{"formula": "Mg (polycrystal, as-extruded, textured, shear polarised along transverse direction, 298 K)", "source": "measured", "Young's modulus [GPa]": 42.33}
{"formula": "Si3N4 (ceramic, hot-pressed, typical supplier value, may contain oxide additives)", "source": "measured", "Young's modulus [GPa]": 313.6}
{"formula": "Be (hcp)", "source": "measured", "Young's modulus [GPa]": 294}
{"formula": "SiC (polycrystal, average modulus, 298 K)", "source": "measured", "Young's modulus [GPa]": 345}
{"formula": "Fe (soft (annealed) state)", "source": "measured", "Young's modulus [GPa]": 203}
{"formula": "Ca", "source": "measured", "Young's modulus [GPa]": 19.5}
{"formula": "SiC (ceramic, sintered, 298 K)", "source": "measured", "Young's modulus [GPa]": 420}
{"formula": "Cu (soft, pure, 298 K)", "source": "measured", "Young's modulus [GPa]": 110}
{"formula": "Si (diamond structure, along [111], 298 K)", "source": "measured", "Young's modulus [GPa]": 187}
{"formula": "TiZrHfNbV (polycrystal)", "source": "measured", "Young's modulus [GPa]": 128}
{"formula": "Al2O3 (ceramic, sintered, porosity below 5%)", "source": "measured", "Young's modulus [GPa]": 365.5}
{"formula": "Bi2Te3 (film, c-axis oriented, granular, deposited at 225 C)", "source": "measured", "Young's modulus [GPa]": 125.2}